Laboratory data

compound	second-harmonic coefficient (measured) [pm/V]
GaSe (at 10600 nm, d22)	54.5